The valence and conduction bands of Cd₂Ta₂O₇ are separated by about 3.35 eV.

For CdS (wurtzite), the band gap is 2.42 eV.

CdSc₂S₄ is a semiconductor. Its band gap is 2.3 eV.

For CdBr₂, $E_g$ = 4.5 eV.